- PrP: density (experimental) 5.636 g/cm³
- As2Se3 (amorphous, 290 K): density (experimental) 4.62 g/cm³